Laboratory data

Cu3N (298 K) by measurement -> heat capacity 91 J/(mol K)
CaF2 (Fm-3m, fluorite, natural crystals, 296.5 K) by measurement -> heat capacity 67 J/(mol K)
Cu5FeS4 (bornite, mean over 0-100 C, 273 to 373 K) by measurement -> heat capacity 247 J/(mol K)
Ag (mean over 0 to 100 C, 273 to 373 K) by measurement -> heat capacity 25 J/(mol K)
In2O3 (298 K) by measurement -> heat capacity 94 J/(mol K)
Mg2Sn (300 K) by measurement -> heat capacity 72 J/(mol K)
Co (298 K) by measurement -> heat capacity 25 J/(mol K)
RbI (298 K) by measurement -> heat capacity 53 J/(mol K)
Ag2CO3 (298 K) by measurement -> heat capacity 112 J/(mol K)
Al2SiO5 (P-1, kyanite, 296.3 K) by measurement -> heat capacity 121 J/(mol K)
SrF2 (298 K) by measurement -> heat capacity 70 J/(mol K)
Mg3N2 (298 K) by measurement -> heat capacity 105 J/(mol K)
Mg2Cu (mean over 18-100 C, 291 to 373 K) by measurement -> heat capacity 74 J/(mol K)
Sn (273 to 373 K) by measurement -> heat capacity 28 J/(mol K)
Al2SiO5 (sillimanite, 298 K) by measurement -> heat capacity 125 J/(mol K)
SiO2 (quartz, 298 K) by measurement -> heat capacity 45 J/(mol K)